Experimental results

DyBa2Cu3O7 (oxygen content approximate) | experimental | superconducting temperature 93 K
PdTe2.3 (C6) | experimental | superconducting temperature 1.85 K
Be (film, deposited on cold substrate) | experimental | superconducting temperature 9.3 K
Br3Mo6Se5 (R-3, Mo6PbS8 type) | experimental | superconducting temperature 7.1 K
Y2C3 (I-43d, polycrystal, sesquicarbide, cubic, high-pressure synthesised, midpoint of jump, zero field) | experimental | superconducting temperature 13.9 K
Al (fcc) | experimental | superconducting temperature 1.196 K
PdSbTe (pyrite type) | experimental | superconducting temperature 1.2 K
BTa2 (I4/mcm, C16 (Al2Cu type)) | experimental | superconducting temperature 3.12 K
CuBa2Ca3Cu4O10 (Cu-1234) | experimental | superconducting temperature 118 K
Bi2Sr2Ca2Cu3O10 (zero-resistance value) | experimental | superconducting temperature 110 K
TiN | experimental | superconducting temperature 4.2 K
LaRh3 (P63/mmc, CeNi3 type) | experimental | superconducting temperature 2.6 K
PdTe2.1 (C6) | experimental | superconducting temperature 1.89 K
Bi2Sr2CaCu2O8 (2212, Pb-free, nominal composition) | experimental | superconducting temperature 80 K
YBa2Cu2.9Ni0.1O7 (ceramic, nominal composition, oxygen content 7-delta) | experimental | superconducting temperature 80.8 K
DyBa2Cu3O7 (film, 10% resistive drop, film on MgO annealed at 950 C, Dy:Ba:Cu 1:1.93:2.99) | experimental | superconducting temperature 83 K